Values from experiment

compound & method & formation enthalpy [kcal/mol] \\
\hline
UOBr2 (298 K) & experiment & -240 \\
AuCl3 & experiment & -27 \\
Pr2O3 & experiment & -412.4 \\
K2Cr2O7 & experiment & -500.9 \\
TlCl3(H2O)4 (298 K) & experiment & -367.7 \\
SrCO3 (Pnma, strontianite) & experiment & -291.4 \\
PuOBr (298 K) & experiment & -212.4 \\
Tb(IO3)3 (298 K) & experiment & -326 \\
Zn(NO3)2(H2O)1 (298 K) & experiment & -191.99 \\
Mn5Si3 (D88, 298 K) & experiment & -48 \\
CuCl2(H2O)2 (298.15 K) & experiment & -196.3 \\
Sn(OH)2 & experiment & -136.1 \\